Reported measurements

In the laboratory, Cu (polycrystal, 99.9% Cu, 293 K) shows a density of 8.9 g/cm³.
In the laboratory, Ba(Cd0.33Ta0.67)O3 (perovskite-type) shows a density of 7.9 g/cm³.
In the laboratory, Pb (cubic, 296 K) shows a density of 11 g/cm³.
According to lab measurements, Si3N4 (P31c, α, from crystallographic data) has a density of 3.2 g/cm³.
In the laboratory, Mn25.2Pd58.8P16 (amorphous) shows a density of 9.1 g/cm³.
In the laboratory, Pu (γ, orthorhombic) shows a density of 17 g/cm³.
According to lab measurements, CuFeO2 (R-3m, delafossite) has a density of 5.4 g/cm³.
In the laboratory, Al3(OH)3(PO4)2(H2O)5 (wavellite, specific gravity of mineral) shows a density of 2.3 g/cm³.
According to lab measurements, Ca(UO2)2(SiO3OH)2(H2O)5 (beta-uranophane) has a density of 4 g/cm³.
In the laboratory, Na6(SO4)2FCl (sulphohalite) shows a density of 2.5 g/cm³.
According to lab measurements, Na2SO4(H2O)10 (given as specific gravity) has a density of 1.5 g/cm³.
According to lab measurements, HfC (theoretical (fully dense)) has a density of 13 g/cm³.
In the laboratory, Ca3Fe2(SiO4)3 (Ia-3d, andradite garnet, specific gravity of mineral) shows a density of 3.8 g/cm³.
In the laboratory, SiO2 (melanophlogite, after heating) shows a density of 2 g/cm³.
According to lab measurements, Pb6As2O7Cl4 (ecdemite, given as specific gravity) has a density of 7.1 g/cm³.
According to lab measurements, Rb2MnCl4 (I4/mmm, K2NiF4 type) has a density of 3 g/cm³.